{"formula": "ZnO (at 1058 nm, hexagonal, d31)", "source": "measured", "second-harmonic coefficient [pm/V]": 1.8}
{"formula": "ZnGeP2", "source": "measured", "second-harmonic coefficient [pm/V]": 75}
{"formula": "AgGaS2 (at 10600 nm, d36)", "source": "measured", "second-harmonic coefficient [pm/V]": 13}
{"formula": "GaAs (at 1533 nm, d36)", "source": "measured", "second-harmonic coefficient [pm/V]": 119}